Measured properties

FeS2 (Pa-3, at 589.3 nm, pyrite, specimen b) was studied experimentally, and its reflectance equals 54.4 %.

Pd (at 2000 nm, smooth surface, 298 K) was studied experimentally, and its reflectance equals 82 %.

As measured, Co (at 6750 nm) is found to have a reflectance of 92.7 %.

As measured, Au (at 1000 nm) is found to have a reflectance of 98 %.

As measured, VS4 (C2/c, at 640 nm, patronite, R2, maximum of anisotropic section) is found to have a reflectance of 29.6 %.

As measured, SrTiO3 (at 2000 nm, polished surface) is found to have a reflectance of 14 %.

As measured, Rh (at 400 nm, specular, Coblentz and Stair data) is found to have a reflectance of 69 %.

Mo (at 1000 nm, polished, near-normal incidence) was studied experimentally, and its reflectance equals 58.2 %.

As measured, Ni (at 200 nm, mainly polished surfaces, 298 K) is found to have a reflectance of 44 %.

FeSb2S4 (berthierite, white light (3050 K source), relative to pyrite 54.5%, mean over orientations, 298 K) was studied experimentally, and its reflectance equals 35 %.

As measured, Cu31S16 (P21/c, at 580 nm, djurleite, R1, lower of two polarisation values) is found to have a reflectance of 27.8 %.

As measured, Ag (at 250 nm, approximate) is found to have a reflectance of 30 %.